## LiI(H2O)3 (at 589 nm, hexagonal, in the basal plane)
Measured results
refractive index: 1.655

## K4CdCl6 (at 589 nm, middle principal value)
Measured results
refractive index: 1.5907

## Pb3MgNb2O9 (at 630 nm, zero electric field, 298 K)
Measured results
refractive index: 2.56

## Ca5Si6O17(H2O)5 (C2221, at 589 nm, tobermorite, least principal value)
Measured results
refractive index: 1.57

## Cs2CoCl4 (greatest principal value)
Measured results
refractive index: 1.584

## Ba2Ce(CO3)3F (at 589 nm, least principal value)
Measured results
refractive index: 1.584

## TiO2 (infrared)
Measured results
refractive index: 2.36

## Al2O3 (at 5000 nm, sapphire, in the basal plane)
Measured results
refractive index: 1.624